Measured properties

composition, source, zone-centre TO phonon [cm⁻¹]
NaF, measured, 244
"CdS0.77Se0.23 (E1, upper of two modes, in the basal plane)", measured, 245.5
Mg2Sn, measured, 189
"PbTe (Fm-3m, NaCl structure)", measured, 31
"CaF2 (Fm-3m, fluorite, 298 K)", measured, 257
LiF (605 K), measured, 293
"Hg0.61Cd0.39Te (F-43m, film, zincblende, CdTe-like mode, p-type, 4.2 to 50 K)", measured, 144
"Si (isotopically enriched 29Si, degenerate TO/LO, 298 K)", measured, 512.3